SrPt2Bi2 is a metallic conductor, and has no band gap.

Dibismuth triselenide is a narrow-gap material whose band gap is 0.27 eV.